Reported measurements

- SnO2 (film, 2.7e+20 carriers per cm³, F-doped, 0.96% F:Sn, optical mass, 298 K): electron mass (experimental) 0.34 m_e
- AgCl (polaron mass): electron mass (experimental) 0.43 m_e
- SiC (4H, along M-K): electron mass (experimental) 0.31 m_e
- GaAs (4.2 K): electron mass (experimental) 0.0665 m_e
- ZnSb (orthorhombic, longitudinal): electron mass (experimental) 0.175 m_e
- Si (conductivity, from mobility, approximate): electron mass (experimental) 0.3 m_e
- GaAs (direct-gap conduction band edge): electron mass (experimental) 0.066 m_e
- SiC (6H, density-of-states): electron mass (experimental) 2.34 m_e
- SnO2 (in the basal plane): electron mass (experimental) 0.3 m_e
- PbS (3e+18 carriers per cm³, n-type, cyclotron mass from temperature dependence of oscillation amplitude, low temperature): electron mass (experimental) 0.14 m_e
- GaAs (very low temperature, conduction-band minimum at zone centre): electron mass (experimental) 0.0665 m_e
- Sn (gray tin, diamond): electron mass (experimental) 0.023 m_e
- SrTiO3 (density-of-states, degenerate n-type): electron mass (experimental) 1.3 m_e
- SiC (4H, density-of-states, all 3 valleys): electron mass (experimental) 0.77 m_e
- InSb (3.9e+15 carriers per cm³, n-type, at Fermi level 6.38 meV above band edge, 4.2 K): electron mass (experimental) 0.013 m_e
- PbS (from low-temperature measurements, transverse): electron mass (experimental) 0.08 m_e